When Co (99.9% purity, above hcp-fcc transformation, 1023 K) is measured, the linear thermal expansion coefficient is 16.8 10⁻⁶/K.
When ZrC (298 to 2273 K) is measured, the linear thermal expansion coefficient is 7.5 10⁻⁶/K.
Researchers measured YBa2Cu3O7 (along b, 298 to 1200 K) and found that its linear thermal expansion coefficient is 7 10⁻⁶/K.
When TaB2 (along a, 1100 to 1800 K) is measured, the linear thermal expansion coefficient is 8.46 10⁻⁶/K.
When Y (P63/mmc, hcp, 673 K) is measured, the linear thermal expansion coefficient is 10.8 10⁻⁶/K.
Researchers measured Mn (listed at 100 °C, possibly mean from 0 °C, 373 K) and found that its linear thermal expansion coefficient is 22.8 10⁻⁶/K.
Researchers measured Mg2Al4Si5O18 (ceramic, cordierite, dense ceramic) and found that its linear thermal expansion coefficient is 2 10⁻⁶/K.
Researchers measured Cu (polycrystal, oxygen-free copper, 99.95%, 293 to 573 K) and found that its linear thermal expansion coefficient is 17.6 10⁻⁶/K.
Researchers measured Zr0.5Fe0.5V1.5Mo0.5O7 (ceramic, 420 to 700 K) and found that its linear thermal expansion coefficient is 1.65 10⁻⁶/K.
When Si3N4 (ceramic, bearing-ball grade) is measured, the linear thermal expansion coefficient is 3.2 10⁻⁶/K.
When U0.80Pu0.20O2 (same for Pu fraction 0.10-0.30, 700 K) is measured, the linear thermal expansion coefficient is 10 10⁻⁶/K.
When Al2O3 (ceramic, from 97% Al2O3 powder, 293 to 1273 K) is measured, the linear thermal expansion coefficient is 8.1 10⁻⁶/K.
When LiSrAlF6 (Cr-doped, along a, 298 K) is measured, the linear thermal expansion coefficient is 25 10⁻⁶/K.
When PrOs4P12 (Im-3, skutterudite, 100 to 300 K) is measured, the linear thermal expansion coefficient is 4.77 10⁻⁶/K.
Researchers measured Rh (Fm-3m, fcc) and found that its linear thermal expansion coefficient is 8.2 10⁻⁶/K.
Researchers measured InSe (along c, 150 K) and found that its linear thermal expansion coefficient is 8.94 10⁻⁶/K.
When Nd (10 K) is measured, the linear thermal expansion coefficient is 3.2 10⁻⁶/K.
Researchers measured Pr0.2Ce0.75Gd0.05O2 (Fm-3m, ceramic, fluorite, oxygen-deficient (O2-δ), 298 to 1073 K) and found that its linear thermal expansion coefficient is 13.6 10⁻⁶/K.
When ZrO2 (ceramic, mean up to about 1000 C) is measured, the linear thermal expansion coefficient is 10 10⁻⁶/K.
Researchers measured ZrSiO4 (ceramic, zircon, mean up to the upper temperature) and found that its linear thermal expansion coefficient is 5.3 10⁻⁶/K.
Researchers measured K0.5Na0.5NbO3 (listed for cooling from 750 °C) and found that its linear thermal expansion coefficient is 4.72 10⁻⁶/K.
When Tb (average over crystal axes, 1100 K) is measured, the linear thermal expansion coefficient is 16 10⁻⁶/K.
Researchers measured In (along c, 200 K) and found that its linear thermal expansion coefficient is 5.9 10⁻⁶/K.
Researchers measured SiC (α, along c, 300 K) and found that its linear thermal expansion coefficient is 2.8 10⁻⁶/K.